Experimental results

| compound | bulk modulus [GPa], lab-measured |
|---|---|
| CsI (adiabatic) | 12.6 |
| InP | 72.9 |
| CaMgSi2O6 (diopside, adiabatic) | 105 |
| Cu | 137.8 |
| BC2N (cubic, diamond-like) | 282 |
| RbI (Pm-3m, CsCl structure, high-pressure phase, equation-of-state fit extrapolated to zero pressure) | 10.1 |
| Mg1.82Fe0.18SiO4 (Pnma, olivine, adiabatic, 298 K) | 129.5 |
| Sn (approximate) | 51 |
| KI | 12.2 |
| Au (isothermal, 298 K) | 166.4 |
| Ge (Fd-3m, diamond) | 76.8 |
| Al (298 K) | 72 |
| GaAs (300 K) | 74.9 |
| CaF2 (from single-crystal elastic constants, 693 K) | 84.4 |
| La (isothermal, 298 K) | 24.617 |
| Pb | 42.1 |
| Au | 177 |
| K (adiabatic, 255.8 K) | 3.394 |
| Re (P63/mmc, hcp, isothermal, Birch-Murnaghan fit, 298 K) | 350 |
| Na0.95Ba0.05Nb0.95Ti0.05O3 (powder, orthorhombic, third-order Birch-Murnaghan fit, B' fixed at 4, 298 K) | 164.5 |
| SmAlO3 (perovskite, adiabatic aggregate value) | 198 |
| Cu (fcc) | 140 |
| Zn (polycrystal, hcp) | 68.3 |
| CaMgSi2O6 (C2/c, diopside, adiabatic, 298 K) | 116.4 |